[measured] K2Ca(SO4)2(H2O) (syngenite): unit cell = a = 9.7 Å, b = 7.17 Å, c = 6.2 Å
[measured] In2Te3 (I4mm, α, tetragonal CaF2 superstructure): unit cell = a = 13.078 Å, c = 6.165 Å
[measured] LiH (Fm-3m, rock salt): unit cell = a = 4.085 Å
[measured] CeSBr (CeSI type, orthorhombic): unit cell = a = 7.12 Å, b = 13.82 Å, c = 6.94 Å
[measured] ZrSiO4 (I41/amd, zircon): unit cell = c = 6.015 Å
[measured] CrO2 (SnO2 type): unit cell = a = 4.421 Å, c = 2.916 Å
[measured] Mg5Hg3 (P63/mcm, D8_8 type): unit cell = a = 8.26 Å, c = 5.93 Å
[measured] Cu1.78S (roxbyite): unit cell = a = 53.79 Å, b = 30.9 Å, c = 13.36 Å
[measured] Ti2Be17 (R-3m, Nb2Be17 type): unit cell = a = 7.34 Å, c = 10.73 Å
[measured] Ca4MnFe4(PO4)6(OH)4(H2O)12 (zodacite): unit cell = a = 10.152 Å, b = 24.14 Å, c = 6.308 Å
[measured] Er2Fe14BH3.7 (P42/mnm, 298 K): unit cell = a = 8.815 Å, c = 12.028 Å
[measured] Ca10(SiO4)3(SO4)3Cl2 (P63/m, ellestadite): unit cell = a = 9.67 Å, c = 6.85 Å